Values from experiment

Ho (4p3/2, for Ho) was studied experimentally, and its core-level binding energy equals 308.2 eV.
La0.8Th0.2CoO3 (O 1s, unreduced oxide, lattice oxygen, for O) was studied experimentally, and its core-level binding energy equals 529.8 eV.
Ce (3s, for Ce) was studied experimentally, and its core-level binding energy equals 1436 eV.
As measured, Fe (2p1/2, for Fe) is found to have a core-level binding energy of 719.9 eV.
As measured, Ca12Al14O33 (amorphous, 2p3/2, C12A7 glass, for Ca) is found to have a core-level binding energy of 347 eV.
Zn (3p, for Zn) was studied experimentally, and its core-level binding energy equals 90 eV.
As measured, LaGaO3 (3d5/2, lower-energy peak of two (other at 838.1 eV), for La) is found to have a core-level binding energy of 834.7 eV.
As measured, KBr (2p1/2, for K) is found to have a core-level binding energy of 297.2 eV.